Values from experiment

As measured, AlH3 (R-3c, α) is found to have a unit cell of a = 4.449 Å, c = 11.804 Å.
As measured, Gd2Ti2O7 (Fd-3m, pyrochlore) is found to have a unit cell of a = 10.182 Å.
As measured, (NH4)3AsMo12O40(H2O)4 (Pn-3m, Keggin structure type A, cubic) is found to have a unit cell of a = 11.82 Å.
SrNb2O6 (monoclinic pseudo-orthorhombic, unique axis c, gamma near 90 deg) was studied experimentally, and its unit cell equals a = 11.02 Å, b = 7.73 Å, c = 5.6 Å.
As measured, Ge (FCC) is found to have a unit cell of a = 5.657 Å.
As measured, Li2Ga2GeS6 (orthorhombic) is found to have a unit cell of c = 6.805 Å.
As measured, TlCd(NO2)3 (Pm-3m, perovskite) is found to have a unit cell of a = 5.34 Å.
RhBiS (P213, pyrite-type derivative, 298 K) was studied experimentally, and its unit cell equals a = 6.138 Å.
As measured, SrOs4Sb12 (Im-3, filled skutterudite) is found to have a unit cell of a = 9.331 Å.
As measured, Na2Ge2S5 (orthorhombic) is found to have a unit cell of b = 12.901 Å.
PuH2.5 (Fm-3m, CaF2 type) was studied experimentally, and its unit cell equals a = 5.34 Å.
In (I4/mmm, A6, body-centred tetragonal cell) was studied experimentally, and its unit cell equals a = 3.252 Å, c = 4.951 Å.
As measured, MoSi2 (P6222, CrSi2 type, low-temperature phase) is found to have a unit cell of a = 4.605 Å, c = 6.56 Å.
As measured, RbNaS (P4/nmm, anti-PbFCl) is found to have a unit cell of a = 4.711 Å, c = 7.56 Å.
As measured, Rb1.66Cs1.34TbSi5.43Ge0.57O15(H2O) (293 K) is found to have a unit cell of a = 15.943 Å, b = 14.841 Å, c = 7.278 Å.
As measured, Nb5Ge3 (I4/mcm, W5Si3 type, phase composition given as NbGe0.54) is found to have a unit cell of a = 10.14 Å, c = 5.15 Å.
Co2SnO4 (Fd-3m, spinel) was studied experimentally, and its unit cell equals a = 8.61 Å.
As measured, NiZr (orthorhombic) is found to have a unit cell of a = 3.28 Å.
Pb0.97La0.03Zr0.52Ti0.48O3 (ceramic, tetragonal perovskite, doped 0.5 at% Gd2O3) was studied experimentally, and its unit cell equals a = 4.07 Å, c = 4.159 Å.
As measured, Cs2KYbCl6 (Fm-3m, elpasolite (cubic K2NaAlF6 type)) is found to have a unit cell of a = 11.074 Å.
As measured, Rb2CsC60 (fcc) is found to have a unit cell of a = 14.493 Å.
As measured, CaCoSi2O6 (clinopyroxene) is found to have a unit cell of a = 9.797 Å, b = 8.954 Å, c = 5.243 Å.
Ho(OH)3 (hexagonal) was studied experimentally, and its unit cell equals a = 6.24 Å, c = 3.53 Å.
As measured, Ba2Pr3F(SiO4)3 (P63/m, apatite) is found to have a unit cell of a = 9.828 Å, c = 7.232 Å.
As measured, BaCeO3 (orthorhombic perovskite) is found to have a unit cell of a = 6.25 Å, b = 6.26 Å, c = 8.81 Å.
As measured, Li2TiO3 (monoclinic Li2SnO3 type) is found to have a unit cell of a = 5.05 Å, b = 8.76 Å.
YBa2Cu3O7 (123, O7-delta) was studied experimentally, and its unit cell equals a = 3.82 Å, b = 3.885 Å, c = 11.676 Å.
Bi2O3 (P-421c, film, β (tetragonal)) was studied experimentally, and its unit cell equals a = 7.743 Å, c = 5.63 Å.
As measured, LaMnO3 (film, pseudocubic, fully strained on SrTiO3 (001)) is found to have a unit cell of c = 3.95 Å.
VH2 (γ, fcc) was studied experimentally, and its unit cell equals a = 4.27 Å.
NaB15 was studied experimentally, and its unit cell equals a = 5.847 Å, b = 8.415 Å, c = 10.248 Å.
As measured, SiC (hexagonal polytypes) is found to have a unit cell of a = 3.073 Å.